Measured properties

- SeO2: formation enthalpy (measured) -226 kJ/mol
- TiN (Fm-3m, NaCl type, 298 K): formation enthalpy (measured) -336 kJ/mol
- VBr3 (298.15 K): formation enthalpy (measured) -446 kJ/mol
- HgCl2 (298 K): formation enthalpy (measured) -230 kJ/mol